Experiment gives LiYF4 (at 3800 nm, in the basal plane) a refractive index of 1.4217.

Experiment gives AlP0.4Sb0.6 (at 1550 nm) a refractive index of 3.05.

Experiments find that PbMoO4 (along c) has a refractive index of 2.262.

Experiment gives KAlSi3O8 (at 589 nm, adularia, natural, 90.6 mol% Or, 7.4% Ab, middle principal value) a refractive index of 1.5235.

Experiment gives Ag (film, at 400 nm) a refractive index of 0.08.

Experiments find that Be3Al2Si6O18 (at 589 nm, beryl, natural emerald, Cr/V-bearing, in the basal plane) has a refractive index of 1.578.

Experiments find that CdHg(SCN)4 (at 435.8 nm, in the basal plane, 293 K) has a refractive index of 2.073.

Experiments find that GaP (at 20000 nm) has a refractive index of 2.615.

Experiment gives SiO2 (amorphous, film, visible range, approximate) a refractive index of 1.46.

Experiment gives GaN a refractive index of 2.4.

Experiments find that Al5.03Ge0.97Pb0.15Nd0.06O9.71 (P21212, at 589.3 nm, mullite, middle principal value) has a refractive index of 1.7191.

Experiments find that Al2O3 (at 694.3 nm, ruby, Cr3+ doped, along c) has a refractive index of 1.755.

Experiment gives Na2SO4(H2O)10 (at 589 nm, mirabilite, least principal value) a refractive index of 1.394.

Experiment gives Gd2(MoO4)3 (at 532.1 nm, orthorhombic, greatest principal value) a refractive index of 1.9102.

Experiments find that Pt(NH3)2(NO2)2Cl2 (isomer with NH3 trans to NO2, middle principal value) has a refractive index of 1.784.

Experiment gives Cs2Mn(SO4)2(H2O)6 (at 434 nm, greatest principal value) a refractive index of 1.5129.

Experiments find that Na4P2O7(H2O)10 (at 671 nm, middle principal value) has a refractive index of 1.4496.

Experiments find that Ba(BO2)2 (R3c, at 589.3 nm, β, along c) has a refractive index of 1.552.

Experiment gives HgO (Pnma, at 589 nm, montroydite, greatest principal value) a refractive index of 2.65.

Experiments find that KCu3(SO4)2OCl (Pna21, at 589 nm, kamchatkite, middle principal value) has a refractive index of 1.718.

Experiment gives CuSO4(H2O)7 (at 589 nm, least principal value) a refractive index of 1.47.

Experiment gives Y3Al5O12 (mean index) a refractive index of 1.833.

Experiments find that SiO2 (at 630 nm, point group 32, along c) has a refractive index of 1.555.

Experiment gives BaSO4 (baryte, mean of principal indices) a refractive index of 1.64.

Experiment gives Si3N4 (amorphous, film, at 632.8 nm, LPCVD at 800 C, about 5 at.% H) a refractive index of 1.96.

Experiments find that CaF2 (infrared window material) has a refractive index of 1.39.

Experiments find that CaMgB6O11(H2O)11 (at 589 nm, inderborite, least principal value) has a refractive index of 1.482.

Experiment gives CdS a refractive index of 2.44.

Experiment gives S (at 589 nm, optically biaxial crystal, greatest principal value) a refractive index of 2.2405.

Experiments find that SrTiO3 (cubic perovskite, paraelectric phase) has a refractive index of 2.38.

Experiment gives SiO2 (amorphous, film, at 550 nm, layer in deposited multilayer coating) a refractive index of 1.476.

Experiment gives AlN (at 300 nm) a refractive index of 2.28.